Laboratory data

- AgBr (for Ag): Frenkel pair formation energy (experimental) 24 kcal/mol
- AgBr: Frenkel pair formation energy (experimental) 24 kcal/mol